Sr (specific gravity relative to water, 293 K) was studied experimentally, and its density equals 2.6 g/cm³.